Reported measurements

Al (298 K) | lab-measured | elastic constant C11 108 GPa
W (Im-3m, bcc) | lab-measured | elastic constant C11 532.55 GPa
C (Fd-3m, diamond, accuracy about 10 per cent) | lab-measured | elastic constant C11 1100 GPa
LiF (cubic, 298 K) | lab-measured | elastic constant C11 113.97 GPa
CsF (300 K) | lab-measured | elastic constant C11 50.8 GPa
SiO2 (α-quartz, 573 K) | lab-measured | elastic constant C11 85.5 GPa
NH4H2AsO4 (293 K) | lab-measured | elastic constant C11 62.2 GPa
Ti0.706V0.294 (Im-3m, β (bcc)) | lab-measured | elastic constant C11 140.02 GPa
Lu (P63/mmc, hcp, 300 K) | lab-measured | elastic constant C11 86.23 GPa
RbCl (222 K) | lab-measured | elastic constant C11 38.69 GPa
Ge | lab-measured | elastic constant C11 127 GPa
KBr (298 K) | lab-measured | elastic constant C11 34 GPa
Pb (293 K) | lab-measured | elastic constant C11 46.6 GPa
SiO2 (quartz, adiabatic) | lab-measured | elastic constant C11 86 GPa
C (Fd-3m, diamond, type II, accuracy about 10%, 573 K) | lab-measured | elastic constant C11 1100 GPa
Sb (298 K) | lab-measured | elastic constant C11 99.4 GPa
Ta | lab-measured | elastic constant C11 261 GPa
Fe (bcc) | lab-measured | elastic constant C11 230 GPa
Ge (Fd-3m, diamond, 298 K) | lab-measured | elastic constant C11 131.6 GPa
ZnS (300 K) | lab-measured | elastic constant C11 104.6 GPa
KBr (Fm-3m, NaCl structure, adiabatic, 298 K) | lab-measured | elastic constant C11 34.76 GPa
ZnO (P63mc, wurtzite, 298 K) | lab-measured | elastic constant C11 206 GPa
NiTi (Pm-3m, B2) | lab-measured | elastic constant C11 180 GPa
Mg2Sn (Fm-3m) | lab-measured | elastic constant C11 82.4 GPa